Measured properties

- MgIn (P4/mmm, β'', L1_0): unit cell (measured) a = 4.61 Å, c = 4.42 Å